Reported measurements

Task: give the experimental result for H3PO4 (relative to white phosphorus, 298.15 K).
Answer: formation enthalpy -1279 kJ/mol

Task: give the experimental result for Sn (gray, relative to white tin, 298 K).
Answer: formation enthalpy -2.1 kJ/mol

Task: give the experimental result for KH.
Answer: formation enthalpy -57.86 kJ/mol

Task: give the experimental result for C8K.
Answer: formation enthalpy -32.1 kJ/mol

Task: give the experimental result for AgCd (298 K).
Answer: formation enthalpy -10.9 kJ/mol

Q: What formation enthalpy has been measured for LaN (cubic, 298 K)?
A: -299.2 kJ/mol.

Q: What formation enthalpy has been measured for V2O3 (298 K)?
A: -1228 kJ/mol.

Q: What formation enthalpy has been measured for CoSO4 (orthorhombic, 298 K)?
A: -868.2 kJ/mol.